compound	thermal conductivity (experimental) [W/(m K)]
Zr (293 K)	21
PbTe0.75Se0.25 (lattice part, 300 K)	1.2
Pu (polycrystal, 300 K)	5.2
Mo (99.84% pure, 83 K)	188
TiNiSn (half-Heusler, total, approximate, 298 K)	8
P (film, phosphorene (black phosphorus), suspended films thicker than 15 nm, approximate, along zigzag)	40
Na (293 K)	134
La2Zr2O7 (Fd-3m, pyrochlore, 1073 K)	1.6